Experimental results

[measured] Cu(UO2)2(AsO4)2(H2O)16 (at 589 nm, zeunerite, in the basal plane): refractive index = 1.602
[measured] BaSO4 (at 589 nm, barite, middle principal value): refractive index = 1.638